Values from experiment

compound, source, Néel temperature [K]
LaCuO2.5, measured, 125
Nd0.5Sr0.5MnO3 (approximate; transition from ferromagnetic metal to charge-ordered CE-type antiferromagnet), measured, 150
"Na0.85CoO2 (γ, magnetic transition, about 100% volume fraction, nominal composition)", measured, 27
Mn1.8Fe0.2O3 (upper of two transitions), measured, 40
CuBrCa2Ta3O10 (P4/mmm), measured, 17
"ErFeO3 (Fe sublattice, canted with weak ferromagnetism)", measured, 643
Eu, measured, 90
PbFe0.5Nb0.5O3 (perovskite), measured, 143
"ErAlO3 (perovskite, approximate value)", measured, 0.6
CuF2(H2O)2 (C2/m), measured, 11
"PuPd3 (Pm-3m, AuCu3 type)", measured, 25
Gd(OH)3 (LaCl3 type), measured, 0.94
Eu, measured, 90
NiO, measured, 522
"V2O3 (R-3c, first-order transition)", measured, 161
"Ba2MgOsO6 (Fm-3m, double perovskite)", measured, 52
"LiMnPO4 (Pnma, orthorhombic)", measured, 35
HoCo2Ge2, measured, 8
"HoRh2Si2 (I4/mmm, ThCr2Si2 type, highest of three magnetic transitions, c-axis component orders)", measured, 30
"Mn2SiO4 (Pnma, orthorhombic)", measured, 47
SrTcO3 (perovskite), measured, 1020
CsDy0.95Eu0.05(MoO4)2, measured, 1.2
"La1.9808Sr0.0192CuO4 (orthorhombic, onset of magnetic Bragg peak; static spin-density-wave order also appears below 30 K)", measured, 140
NdFeO3 (rare-earth sublattice ordering only), measured, 1.1
"Nd2NaOsO6 (P21/c, double perovskite, Nd and Os order together)", measured, 16
Pb2CoTeO6 (hexagonal perovskite), measured, 16
Ce0.85La0.15In3, measured, 8.4
TbMn2Ge2 (Mn sublattice; ferromagnetic at low temperature), measured, 413
"HoMnO3 (P63cm, hexagonal)", measured, 72
"Pb2Sr2PrCu3O8 (Pr sublattice ordering, for Pr)", measured, 7
Mn2SnS4, measured, 160
"Ca3Mn2O7 (ceramic, approximate)", measured, 130